Fe (Im-3m, δ (bcc), dilute, for O, 1723 K) was studied experimentally, and its diffusion coefficient equals 4.1e-05 cm²/s.
As measured, Ti0.8636Zr0.1364 (bcc, impurity diffusion, for Mo, 1373 K) is found to have a diffusion coefficient of 4.37e-09 cm²/s.
Si (high donor concentration, 2e20 cm-3, for As, 1173 K) was studied experimentally, and its diffusion coefficient equals 8e-15 cm²/s.
Co0.66Fe2.34O4 (spinel, self-diffusion, for Fe, 1453 K) was studied experimentally, and its diffusion coefficient equals 2.5e-09 cm²/s.
Si (reported values disagree widely, for Er, 1523 K) was studied experimentally, and its diffusion coefficient equals 5e-13 cm²/s.
As measured, Si (for Li, 1500 K) is found to have a diffusion coefficient of 1.3e-05 cm²/s.
As measured, Li22Si5 (chemical diffusion coefficient (not self-diffusion), maximum within phase's composition range, for Li, 688 K) is found to have a diffusion coefficient of 7.2e-05 cm²/s.
As measured, Nb (for H, 473 K) is found to have a diffusion coefficient of 3e-05 cm²/s.
As measured, Ti0.9959Ni0.0041 (Im-3m, β, for Ti, 1333.15 K) is found to have a diffusion coefficient of 3.61e-09 cm²/s.
LaCoO3 (tracer diffusion, for O, 1073 K) was studied experimentally, and its diffusion coefficient equals 2.41e-11 cm²/s.
AgI (for Cu, 753 K) was studied experimentally, and its diffusion coefficient equals 3.9e-05 cm²/s.
GaAs (Zn-doped, for Sn, 1323 K) was studied experimentally, and its diffusion coefficient equals 5e-13 cm²/s.
As measured, Au0.4Ni0.6 (tracer self-diffusion in homogeneous solid solution, read from graph, for Au, 1173 K) is found to have a diffusion coefficient of 4.08e-10 cm²/s.
As measured, Si (outdiffusion, for Fe, 1473 K) is found to have a diffusion coefficient of 4e-06 cm²/s.
As measured, Pb (2 at% Mg, for Mg, 543 K) is found to have a diffusion coefficient of 1.3e-09 cm²/s.
As measured, Si (p-type, 1e20 cm-3 boron, for Si, 1451 K) is found to have a diffusion coefficient of 3.3e-14 cm²/s.
Ni (for H, 358 K) was studied experimentally, and its diffusion coefficient equals 1.2e-08 cm²/s.
As measured, Fe (Im-3m, α, dilute solid solution, for H, 1073 K) is found to have a diffusion coefficient of 0.00021 cm²/s.
Pb (initial concentration 2 at% Bi, for Bi, 493 K) was studied experimentally, and its diffusion coefficient equals 4.8e-11 cm²/s.
NaAlSi2O6(H2O) (analcime, for H2O, 298 K) was studied experimentally, and its diffusion coefficient equals 1.5e-12 cm²/s.
Ag0.85Pd0.15 (partial (intrinsic) coefficient in chemical gradient, for Pd, 898 K) was studied experimentally, and its diffusion coefficient equals 2.48e-12 cm²/s.
AgBr (2-4 mol% Cd, for Cd, 522 K) was studied experimentally, and its diffusion coefficient equals 2.8e-08 cm²/s.
As measured, Au (chemical diffusion, initial 25.6 at% Cu, for Cu, 1013 K) is found to have a diffusion coefficient of 9.3e-10 cm²/s.
As measured, Si (for Ti, 1173 K) is found to have a diffusion coefficient of 2.96e-10 cm²/s.